Reported measurements

KAlSiO4 (kalsilite, 298 K) was studied experimentally, and its formation enthalpy equals -2114.5 kJ/mol.
As measured, CuO (298 K) is found to have a formation enthalpy of -157.1 kJ/mol.
As measured, AlOCl (298 K) is found to have a formation enthalpy of -793.3 kJ/mol.
As measured, Gd(IO3)3 (298.15 K) is found to have a formation enthalpy of -1368 kJ/mol.